With a band gap of 2.25 eV, K6Sb12O18(SbS3)2 is a semiconductor. GaAs0.5Sb0.5's band gap is approximately 0.81 eV.